Experimental results

Experiments find that MgFe2O4 (Fd-3m, powder, spinel, at 10 kOe, ignited at 1000 C, Fe/Mg 1.954, 4.2 K) has a saturation moment per atom of 0.196 μB.

Experiment gives Fe0.25Ni0.75 (atomically ordered, 300 K) a saturation moment per atom of 1.22 μB.

Experiments find that Fe0.876Pt0.124 has a saturation moment per atom of 2.43 μB.

Experiment gives Zn0.934Co0.066O (film, epitaxial PLD film on (0001) sapphire) a saturation moment per atom of 0.023 μB.

Experiment gives Y2Fe14B (tetragonal, 4.2 K) a saturation moment per atom of 1.85 μB.

Experiment gives DyNi4B a saturation moment per atom of 1.25 μB.

Experiment gives Ni0.8919Zn0.1081 (extrapolated to 0 K, 0 K) a saturation moment per atom of 0.37 μB.

Experiment gives CoS2 (Pa-3, pyrite) a saturation moment per atom of 0.3 μB.

Experiment gives Fe a saturation moment per atom of 2.23 μB.

Experiment gives Fe0.959Pt0.041 (0 K) a saturation moment per atom of 2.29 μB.

Experiments find that Pr2Co14BH4 (magnetization at 20 kOe, 77 K) has a saturation moment per atom of 1.09 μB.

Experiment gives Ce3Al11 a saturation moment per atom of 0.131 μB.

Experiments find that Cu2MnIn (Fm-3m, L2_1) has a saturation moment per atom of 0.988 μB.

Experiment gives Co (P63/mmc, hcp, derived from saturation magnetization and unit-cell volume) a saturation moment per atom of 1.71 μB.

Experiment gives Fe3O4 (spinel, 0 K) a saturation moment per atom of 0.586 μB.

Experiment gives Y(Co0.83Al0.17)2 a saturation moment per atom of 0.0526 μB.

Experiments find that Fe0.751Al0.249 has a saturation moment per atom of 1.29 μB.

Experiment gives (Fe0.6Ni0.4)4N (Pm-3m, powder, γ' perovskite-type, 80 K) a saturation moment per atom of 1.26 μB.

Experiments find that Co (Im-3m, film, bcc, 8 nm film on GaAs(001)) has a saturation moment per atom of 1.7 μB.

Experiment gives Dy1.152Fe4B4 (magnetisation in 1.8 T, 4.2 K) a saturation moment per atom of 0.623 μB.

Experiment gives VAu4 (approximate value, ordered alloy, 0 K) a saturation moment per atom of 0.2 μB.

Experiments find that Sr2FeMoO6 (tetragonal) has a saturation moment per atom of 0.35 μB.

Experiment gives Gd (polycrystal, 4.2 K) a saturation moment per atom of 7.555 μB.

Experiment gives Tl3CrS3 (powder, 3 K) a saturation moment per atom of 0.327 μB.

Experiments find that Fe0.93Ge0.07 (amorphous, film) has a saturation moment per atom of 2.05 μB.

Experiment gives Zn0.5Mn2.5O4 (spinel) a saturation moment per atom of 0.0871 μB.

Experiments find that Fe75P15C10 (amorphous, splat-cooled, printed per Fe atom, 0 K) has a saturation moment per atom of 1.35 μB.

Experiments find that Co64V15Al21 (parent, spontaneous magnetization, 6 K) has a saturation moment per atom of 0.37 μB.

Experiments find that Y(Co0.81Al0.19)2 has a saturation moment per atom of 0.0216 μB.

Experiment gives GdY5Fe23H16 (Fm-3m, powder, Th6Mn23 type, 4.2 K) a saturation moment per atom of 1.13 μB.

Experiments find that Gd2Fe14B (tetragonal, 300 K) has a saturation moment per atom of 1.03 μB.

Experiments find that YbNi3 has a saturation moment per atom of 0.5 μB.